When C (diamond, donor, substitutional, for N) is measured, the defect level below the conduction band is 1.7 eV.

Researchers measured ZnO (P63mc, wurtzite, donor, for H) and found that its defect level below the conduction band is 0.05 eV.

When Si0.75Ge0.25 (radiation-induced, n-type Sb-doped, for Sb-vacancy pair) is measured, the defect level below the conduction band is 0.51 eV.

When Si (acceptor, 0/- transition, for vacancy-oxygen pair (A-center)) is measured, the defect level below the conduction band is 0.17 eV.

Researchers measured Si (donor, thermal ionization energy, for Mg) and found that its defect level below the conduction band is 0.108 eV.

Researchers measured Si (donor, substitutional, ion-implanted, annealed 500 C, for P) and found that its defect level below the conduction band is 0.05 eV.

When SrTiO3 (Pm-3m, cubic perovskite, for Rh) is measured, the defect level below the conduction band is 2.3 eV.

When Si (A-center, radiation-induced, for vacancy-oxygen) is measured, the defect level below the conduction band is 0.17 eV.

When Si (interstitial Mn, acceptor, -/0 transition, for Mn) is measured, the defect level below the conduction band is 0.13 eV.

When Si (donor, bond-centred hydrogen, approximate, for H) is measured, the defect level below the conduction band is 0.2 eV.

When ZnO (donor, first ionisation, approximate, for Zn interstitial) is measured, the defect level below the conduction band is 0.05 eV.

When Si (irradiated, float-zone crystal, for vacancy-phosphorus pair) is measured, the defect level below the conduction band is 0.4 eV.

When Si (electron trap E2, n-type, Nb implanted, for Nb) is measured, the defect level below the conduction band is 0.54 eV.

Researchers measured Si (double acceptor level, for divacancy) and found that its defect level below the conduction band is 0.23 eV.

Researchers measured Ge (acceptor, third level, for Au) and found that its defect level below the conduction band is 0.04 eV.

Researchers measured Si (acceptor, -/0, interstitial, ionization enthalpy, for Mn) and found that its defect level below the conduction band is 0.13 eV.

Researchers measured CdF2 (donor, thermal depth below polaron conduction band, after heating in Cd vapour, for trivalent rare-earth, Y or Sc ion) and found that its defect level below the conduction band is 0.1 eV.

Researchers measured GaP (F-43m, zincblende, donor, Ga site, for Sn) and found that its defect level below the conduction band is 0.072 eV.

Researchers measured Si (for di-interstitial) and found that its defect level below the conduction band is 0.49 eV.

When Si (for vacancy-oxygen pair) is measured, the defect level below the conduction band is 0.18 eV.

Researchers measured Si (donor (0/+), tetrahedral interstitial Ti, for Ti) and found that its defect level below the conduction band is 0.27 eV.

When Si (acceptor, for vacancy-oxygen complex (A centre)) is measured, the defect level below the conduction band is 0.17 eV.

When Si (hydrogen-related donor, neutron-transmutation-doped float-zone Si grown in hydrogen, for H) is measured, the defect level below the conduction band is 0.118 eV.

When GaAs (donor, for Se, 300 K) is measured, the defect level below the conduction band is 0.0061 eV.